Values from experiment

compound	unit cell (measured)
Y0.0124U0.9876Be13	a = 10.255 Å
Al2(SO4)3(H2O)16.4 (alunogen)	b = 26.975 Å, c = 6.061 Å
Ba0.75Sr0.25HgO2 (P6322)	a = 6.897 Å, c = 11.986 Å
Ba3SmInS6 (R-3c, K4CdCl6 type)	a = 12.063 Å, c = 13.853 Å
La1.06Fe4B4 (Fe-B sublattice subcell of composite structure, 298 K)	c = 3.873 Å
ZnHg3S2Cl4 (hexagonal)	a = 7.257 Å, c = 10.848 Å
NaBr (Fm-3m, NaCl structure, 299 K)	a = 5.977 Å
DyNi4Au (F-43m, MgSnCu4 type)	a = 7.052 Å
ZrV2 (hexagonal)	a = 5.288 Å, c = 8.664 Å
Y3TaO7 (Fd-3m, pyrochlore, pyrochlore cell; may be defect fluorite)	a = 10.49 Å
Ce3Cu4P4O2 (powder)	a = 3.985 Å, c = 26.573 Å
Mg2Al4Si5O18 (β-indialite (low-temperature hexagonal))	a = 9.792 Å, c = 9.349 Å
Lu5Pd4Ge8 (Tm5Pd4Ge8 type, preliminary unit-cell indexing)	a = 5.73 Å, b = 13.7 Å, c = 8.34 Å
CaSiO3 (monoclinic)	a = 6.839 Å, b = 11.87 Å, c = 19.631 Å
Sr (Im-3m, bcc, high-temperature phase, stable above 557 C)	a = 4.84 Å
CoF2 (P42/mnm, rutile)	a = 4.695 Å, c = 3.177 Å
AlPO4 (berlinite, 298 K)	c = 10.97 Å
NpPt (CrB type)	a = 3.782 Å, b = 10.743 Å, c = 4.378 Å
Sc3Co2Ge3 (Hf3Ni2Si3 type)	a = 4.078 Å, b = 9.93 Å, c = 13.243 Å
La0.35Pr0.35Ca0.3MnO3 (film, tetragonally distorted perovskite, perovskite subcell (c/2), strained 300 nm film on SrTiO3)	c = 3.848 Å
Pu2S3 (α, orthorhombic)	a = 7.69 Å, b = 8.41 Å, c = 15.15 Å
Rb3PrF6 (Fm-3m, cubic)	a = 9.48 Å
Nd2BaCu3O7 (orthorhombic Nd213, high-temperature modification, in air, oxygen content approximate, 1273 K)	b = 3.874 Å
HfW2O8 (cubic, 520 K)	a = 9.111 Å
ScPO4 (pretulite)	a = 6.589 Å, c = 5.806 Å
Na3C60 (Fm-3m, fcc, cryolite structure)	a = 14.191 Å
RbGdS2 (R-3m, α-NaFeO2 type)	a = 4.098 Å, c = 22.88 Å
LaGaO3 (R-3c, trigonal)	a = 5.543 Å, c = 13.437 Å
NiAs2 (pararammelsbergite, 298 K)	b = 5.834 Å
CuCrMnO4 (Fd-3m)	a = 8.31 Å
AgBiS2 (matildite)	a = 8.12 Å, c = 19.02 Å
Ir3Nb (Pm-3m, L1_2)	a = 3.89 Å